[experimental] Zn(OH)2 (powder, β, orthorhombic): unit cell = c = 24.1 Å
[experimental] Ti3P (P42/n, Ti3P type): unit cell = a = 9.959 Å, c = 4.987 Å